{"formula": "Pb (Fm-3m, fcc)", "source": "lab-measured", "vacancy formation energy [eV]": 0.58}